Laboratory data

According to lab measurements, Ag2S (α, monoclinic) has a Debye temperature of 70 K. According to lab measurements, Ag (fcc, elastic, 0 K) has a Debye temperature of 226 K. According to lab measurements, Ba8Ni3.8Si42.2 (Pm-3n, clathrate type-I, resistivity) has a Debye temperature of 450 K. According to lab measurements, Cu (from elastic constants, elastic) has a Debye temperature of 329 K. In the laboratory, HfRh (annealed 3 h at 1600 °C, calorimetric) shows a Debye temperature of 270 K. In the laboratory, Co (low-temperature limit, calorimetric) shows a Debye temperature of 443 K. In the laboratory, Ru (elastic) shows a Debye temperature of 512 K. In the laboratory, Mn (cubic, low-temperature limit, calorimetric) shows a Debye temperature of 390 K. In the laboratory, SnTaS2 (effective lattice temperature seen by Sn, high-temperature region) shows a Debye temperature of 176 K. According to lab measurements, Co (ε (hcp)) has a Debye temperature of 445 K. According to lab measurements, Pt has a Debye temperature of 229 K. In the laboratory, Re (low-temperature value) shows a Debye temperature of 416 K.